| Compound | Bandgap (eV) |
|---|---|
| KSr4B3O9 | 3.91 |
| CaB6 | 1.0 |
| YRu2B2C | 0 |
| Nb2B5 | 0 |